- UOS: magnetic order (experimental) antiferromagnetic
- LaMnO3 (Pnma, orthorhombic perovskite): magnetic order (experimental) antiferromagnetic
- Mn2N (Pbcn, orthorhombic, noncollinear): magnetic order (experimental) antiferromagnetic
- Pd3Fe (atomically ordered alloy): magnetic order (experimental) ferromagnetic